Laboratory data

## YbCo2Zn19.36Ga0.64 (for Yb, along [111], 100 to 300 K)
Measured results
effective paramagnetic moment: 4.35 μB

## Eu0.75Ca0.25Fe2As2 (I4/mmm, ThCr2Si2 type, Curie-Weiss fit above SDW transition, 0.5 T, for Eu)
Measured results
effective paramagnetic moment: 6.78 μB

## GdAl2 (Fd-3m, C15, for Gd)
Measured results
effective paramagnetic moment: 7.96 μB

## MnSO4(H2O)5 (for Mn)
Measured results
effective paramagnetic moment: 5.9 μB

## ErRh4B4 (for Er)
Measured results
effective paramagnetic moment: 9.6 μB

## Ce (β, fit above 80 K, for Ce)
Measured results
effective paramagnetic moment: 2.55 μB

## (NH4)2OsCl6 (for Os)
Measured results
effective paramagnetic moment: 1.44 μB

## (NH4)2Fe(SO4)2(H2O)6 (for Fe, 298 K)
Measured results
effective paramagnetic moment: 5.5 μB